Laboratory data

Q: What pressure derivative of the bulk modulus has been measured for SrF2?
A: 4.7.

Task: give the experimental result for Rb (powder, isothermal).
Answer: pressure derivative of the bulk modulus 3.6

Task: give the experimental result for KBr.
Answer: pressure derivative of the bulk modulus 5.5

Task: give the experimental result for Au (300 K).
Answer: pressure derivative of the bulk modulus 6.3

Task: give the experimental result for SrO (adiabatic).
Answer: pressure derivative of the bulk modulus 6

Q: What pressure derivative of the bulk modulus has been measured for Fe3C (Pnma, cementite, orthorhombic, from 0-30 GPa compression fit, 300 K)?
A: 4.8.

Task: give the experimental result for AlN.
Answer: pressure derivative of the bulk modulus 4.8

Q: What pressure derivative of the bulk modulus has been measured for Fe (bcc, derived from measured second- and third-order elastic constants)?
A: 5.3.